composition & method & density [g/cm³] \\
\hline
Be2SiO4 (phenakite) & experiment & 3 \\